Values from experiment

When SrSiO3 (monoclinic) is measured, the monoclinic angle β is 112 °.